Laboratory data

- MgO (computed from measured single-crystal elastic constants, along [100], 298 K): Young's modulus (measured) 248.2 GPa
- Si3N4 (ceramic, commercial roll ceramic, HC Starck N3214, 298 K): Young's modulus (measured) 293 GPa
- Fe (293 K): Young's modulus (measured) 205.94 GPa
- Pd: Young's modulus (measured) 110 GPa
- Al67Ti25Fe8 (Pm-3m, L1_2): Young's modulus (measured) 181 GPa
- Co0.4930Al0.5030 (Pm-3m, polycrystal, B2, 298 K): Young's modulus (measured) 294 GPa
- Zn (derived from elastic compliances, in the basal plane): Young's modulus (measured) 120 GPa
- Ni (fcc): Young's modulus (measured) 206.8 GPa